Measured properties

composition	Debye temperature (experimental) [K]
Ru (calorimetric)	550
V3Si (Pm-3n, A15, approximate, from lattice term of Cv, calorimetric)	500